Laboratory data

formula	core-level binding energy (measured) [eV]
Rh (M3, for Rh)	496
Th (6s, for Th)	41.4
PrOCl (O 1s main peak, before sputtering, C 1s at 284.6 eV, for O)	528.9
Si (2p3/2, bulk line, for Si)	99.3
Sr (Sr 3d5/2, for Sr)	134.2
Sn (3p1/2, for Sn)	756.6
Mo (M4, for Mo)	230
TiO2 (film, 1s, oxide layer on NaOH-treated Ti, for O)	530.5
Na2SO3 (2p3/2, for S)	166.6
Bi2Se3 (film, rhombohedral, 3d3/2, for Se)	54.5
Ta2O5 (4f7/2, for Ta)	26
LiF (1s, for F)	685
ZnF2 (F 1s, for F)	685.3
Sn3O4 (powder, triclinic, 3d3/2, Sn4+ component, C 1s at 284.8 eV, for Sn)	495.64
Ca (L1, for Ca)	438
VO2 (V 2p3/2, for V)	516.2
Rh2O3 (Rh 3d5/2, for Rh)	308.7
WO3 (powder, monoclinic, 4f7/2, W6+ component, annealed in N2, slightly reduced surface, for W)	35.5
RbBr (3d5/2, for Rb)	110.8
Na2SeO3 (3s, for Se)	234
LiI (1s, for Li)	55.8
(NH4)2MoS4 (2p3/2, referenced to C 1s = 284.3 eV, for S)	162
Bi24O31Br10 (powder, 1s, C 1s at 284.6 eV, nanosheets, for O)	529.4
CaWO4 (I41/a, scheelite, 1s, C 1s at 284.8 eV, for O)	530.31
Cu (3p, energy-scale calibration reference, for Cu)	75.1
RbF (3p1/2, for Rb)	247.8
TiO2 (I41/amd, film, anatase, O 1s, lattice Ti-O component, oxygen-deficient film, for O)	530.1
P (1s, for P)	2149
KBr (3d5/2, for Br)	68.7
YF3 (3d3/2, for Y)	161
Cu0.6Pd0.4 (3d5/2, for Pd)	335.1
Al (2s, metal, for Al)	118.4